When CO2 (at 589 nm, cubic, solid CO2) is measured, the refractive index is 1.4.
When KFe2(PO4)2(OH)(H2O)2 (P21/c, at 589 nm, leucophosphite, least principal value) is measured, the refractive index is 1.7.
When BiF3 (film, at 10000 nm) is measured, the refractive index is 1.6.
When NaH2PO4(H2O)2 (single value) is measured, the refractive index is 1.5.
When ZnTe (at 616 nm) is measured, the refractive index is 3.
When CaTiSiO5 (C2/c, at 589 nm, titanite, greatest principal value) is measured, the refractive index is 2.
When (NH4)2SiF6 (P-3m1, at 589 nm, bararite, along c) is measured, the refractive index is 1.4.
Researchers measured Co3(AsO4)2(H2O)8 (at 589 nm, erythrite) and found that its refractive index is 1.7.
Researchers measured Be3Al2Si6O18 (at 589 nm, beryl, red beryl (bixbite) variety, approximate, in the basal plane) and found that its refractive index is 1.6.
When MgFe2O4 (at 589 nm) is measured, the refractive index is 2.4.
When CaCu(UO2)(PO4)2(H2O)4 (C2/m, at 589 nm, ulrichite, greatest principal value) is measured, the refractive index is 1.6.
Researchers measured K2Ni(SO4)2(H2O)6 (at 434 nm, greatest principal value) and found that its refractive index is 1.5.
Researchers measured PbF2 and found that its refractive index is 1.8.
When Fe7Si8O22F2 (at 589 nm, greatest principal value) is measured, the refractive index is 1.7.
Researchers measured Al2SiO5 (at 589 nm, sillimanite, least principal value) and found that its refractive index is 1.7.
When MgSO4(H2O)7 (P212121, at 431 nm, epsomite, middle principal value) is measured, the refractive index is 1.5.
Researchers measured MgSiO3 (Pbca, at 589 nm, enstatite (orthorhombic), synthetic, greatest principal value) and found that its refractive index is 1.7.
Researchers measured Be3Al2Si6O18 (P6/mcc, beryl, natural gem) and found that its refractive index is 1.6.
When KAlSi3O8 (at 589 nm, adularia, single value) is measured, the refractive index is 1.5.
When BaO2 (at 589 nm, middle principal value) is measured, the refractive index is 1.8.
Researchers measured Na2Co(SO4)2(H2O)4 (at 589 nm, middle principal value) and found that its refractive index is 1.5.
Researchers measured WO3 (film, at 546.1 nm, anodic film, under anodising field, transverse to field, along in film plane, 298 K) and found that its refractive index is 2.1.
Researchers measured Mg0.13Fe0.87SiO3 (at 589 nm, clinoenstatite-clinoferrosilite clinopyroxene, synthetic, greatest principal value) and found that its refractive index is 1.8.
When ZrO2 (film, ion-assisted evaporated film, relative density 1) is measured, the refractive index is 2.2.
When SmSiO3 (at 589 nm, greatest principal value) is measured, the refractive index is 1.8.
When Na1.5Mg2Al5.5Si30.5O72(H2O)18 (at 589 nm, ferrierite, middle principal value) is measured, the refractive index is 1.5.
When KCl (at 193.7 nm) is measured, the refractive index is 1.8.
When PbO (P4/nmm, at 589 nm, litharge, in the basal plane) is measured, the refractive index is 2.6.
Researchers measured Ge (infrared window data) and found that its refractive index is 4.
When SiO2 (at 589 nm, quartz, typical value, in the basal plane) is measured, the refractive index is 1.5.
When Na3NO3SO4(H2O) (at 589 nm, darapskite, least principal value) is measured, the refractive index is 1.4.
Researchers measured PbCrO4 (at 589 nm, least principal value) and found that its refractive index is 2.3.